Laboratory data

| composition | melting point [K], experimental |
|---|---|
| Pt | 2040 |
| I2 (orthorhombic) | 387 |
| CrBe2 (P63/mmc, C14 Laves) | 2080 |
| BeF2 | 825 |
| SO2 | 198 |
| KOH (crI) | 678 |
| H2 (solid, tritium isotope, T2) | 21 |
| LaGe (orthorhombic) | 1620 |
| LiF | 1120 |
| Ag2GeTe3 | 600 |
| LiF | 1130 |
| PbF2 | 1100 |
| SiO2 (tridymite S) | 1930 |
| Si (Fd-3m, diamond-type) | 1680 |
| U0.8Pu0.2O2 | 3050 |
| MnSiO3 | 1540 |